Measured properties

Na2Si2O5 | lab-measured | heat of fusion 35.6 kJ/mol
KO2 | lab-measured | heat of fusion 20.6 kJ/mol
PF5 | lab-measured | heat of fusion 11.8 kJ/mol
PbSO4 | lab-measured | heat of fusion 40.2 kJ/mol
TiO2 (P42/mnm, rutile) | lab-measured | heat of fusion 65 kJ/mol
H2O (ice) | lab-measured | heat of fusion 6.003 kJ/mol
PF3 | lab-measured | heat of fusion 0.936 kJ/mol
WCl5 | lab-measured | heat of fusion 17.57 kJ/mol
HgCl2 | lab-measured | heat of fusion 17.36 kJ/mol
MgSO4 | lab-measured | heat of fusion 14.6 kJ/mol
Cd | lab-measured | heat of fusion 6.402 kJ/mol
K | lab-measured | heat of fusion 2.325 kJ/mol